Reported measurements

According to lab measurements, ZrSiO4 (zircon (metamict), metamict, radiation-damaged; Hill average, 298 K) has a shear modulus of 75.64 GPa.
According to lab measurements, Cu (polycrystal) has a shear modulus of 48.2 GPa.
According to lab measurements, W (approximate, sample dependent) has a shear modulus of 148 GPa.
According to lab measurements, HgI2 (tetragonal, Hill average from single-crystal constants, 293 K) has a shear modulus of 5.85 GPa.